Measurements on Fe2O3 (approximate, 293 K) yield a density of 5.2 g/cm³.
By experiment, one obtains for Fe3O4 (Fd-3m, magnetite, from specific gravity of mineral) a density of 5.2 g/cm³.
Measurements on OsF6 (cubic, 298 K) yield a density of 4.1 g/cm³.
Measurements on Cr3B4 yield a density of 5.8 g/cm³.